Values from experiment

Researchers measured Nb (bcc) and found that its heat capacity is 24.2 J/(mol K). When Fe (mean over temperature range, 293 to 373 K) is measured, the heat capacity is 25.7 J/(mol K). Researchers measured Mn2TiO4 (300 K) and found that its heat capacity is 144.5 J/(mol K). Researchers measured Mo (300 K) and found that its heat capacity is 24.9 J/(mol K). When CuO (290 to 373 K) is measured, the heat capacity is 44.66 J/(mol K). Researchers measured Cr (mean over 0 to 100 C, 273 to 373 K) and found that its heat capacity is 23.5 J/(mol K). Researchers measured ZrSiO4 (zircon) and found that its heat capacity is 91.8 J/(mol K). Researchers measured Pt (cast, pure, 291 K) and found that its heat capacity is 26.14 J/(mol K). Researchers measured LiYF4 (laser crystal, rare-earth-doped) and found that its heat capacity is 136 J/(mol K). Researchers measured TaC0.88 (Fm-3m, B1, disordered carbon vacancies, 300 K) and found that its heat capacity is 35.81 J/(mol K). Researchers measured Sb (298 K) and found that its heat capacity is 25.5 J/(mol K). When HBO2 (orthorhombic, 298.15 K) is measured, the heat capacity is 54.4 J/(mol K).